{"formula": "GdSr2Cu2RuO8 (approximate)", "source": "measured", "superconducting temperature [K]": 45}